{"formula": "Ru (P63/mmc, hcp, annealed, 298 K)", "source": "measured", "shear modulus [GPa]": 170}
{"formula": "As2S3 (amorphous)", "source": "measured", "shear modulus [GPa]": 6.9}
{"formula": "Ho (hcp)", "source": "measured", "shear modulus [GPa]": 26.3}
{"formula": "NaMgF3 (Pnma, orthorhombic perovskite, isotropic average, 298 K)", "source": "measured", "shear modulus [GPa]": 46.7}
{"formula": "MgO (periclase, Hill average from single-crystal moduli, 298 K)", "source": "measured", "shear modulus [GPa]": 130.3}
{"formula": "Si (single-crystal shear modulus equal to (C11-C12)/2, not polycrystal average, 300 K)", "source": "measured", "shear modulus [GPa]": 50.85}
{"formula": "Y3Fe5O12 (garnet, Hill average of single-crystal stiffnesses, 296 K)", "source": "measured", "shear modulus [GPa]": 78.1}
{"formula": "Ti (polycrystal, 293 K)", "source": "measured", "shear modulus [GPa]": 39.8}
{"formula": "ZrC (Fm-3m, NaCl type (B1), porous sample, density 6.118 g/cm3, 298 K)", "source": "measured", "shear modulus [GPa]": 124}
{"formula": "Si (orthotropic components Gyz and Gzx, z normal to wafer)", "source": "measured", "shear modulus [GPa]": 79.6}
{"formula": "Ir (293 K)", "source": "measured", "shear modulus [GPa]": 208}
{"formula": "Ni (polycrystal, hard, 293 K)", "source": "measured", "shear modulus [GPa]": 84}
{"formula": "Nb4AlC3 (413 MAX phase, in the basal plane)", "source": "measured", "shear modulus [GPa]": 149}
{"formula": "ZrMo2 (Fd-3m, polycrystal, C15 Laves, corrected for porosity, sample contains 5% Mo)", "source": "measured", "shear modulus [GPa]": 66.1}
{"formula": "Si (shear between cube axes, along [100], 296 K)", "source": "measured", "shear modulus [GPa]": 79.6}
{"formula": "K", "source": "measured", "shear modulus [GPa]": 0.667}
{"formula": "Ni (unmagnetised, soft, 293 K)", "source": "measured", "shear modulus [GPa]": 76}
{"formula": "Si (298 K)", "source": "measured", "shear modulus [GPa]": 65.97}
{"formula": "MgO (periclase, 298 K)", "source": "measured", "shear modulus [GPa]": 130.3}
{"formula": "Nb", "source": "measured", "shear modulus [GPa]": 34}
{"formula": "ZrN (Fm-3m, rock salt, average shear modulus)", "source": "measured", "shear modulus [GPa]": 153}
{"formula": "Sr (0 K)", "source": "measured", "shear modulus [GPa]": 7.85}
{"formula": "SiO2 (C2/c, coesite, aggregate average from single-crystal constants, 298 K)", "source": "measured", "shear modulus [GPa]": 61.6}
{"formula": "Cu (polycrystal, wire)", "source": "measured", "shear modulus [GPa]": 44}
{"formula": "Co85P15 (amorphous, electrodeposited, magnetically unsaturated, 298 K)", "source": "measured", "shear modulus [GPa]": 39}
{"formula": "MgO", "source": "measured", "shear modulus [GPa]": 128.3}
{"formula": "Mg (single-crystal value for (0001)[11-20] glide system)", "source": "measured", "shear modulus [GPa]": 16.67}
{"formula": "Pd", "source": "measured", "shear modulus [GPa]": 45.2}
{"formula": "Ta (291 K)", "source": "measured", "shear modulus [GPa]": 61.8}
{"formula": "Zn (P63/mmc, hcp)", "source": "measured", "shear modulus [GPa]": 40}
{"formula": "SiC (polycrystal, α)", "source": "measured", "shear modulus [GPa]": 191}
{"formula": "V (bcc)", "source": "measured", "shear modulus [GPa]": 46.7}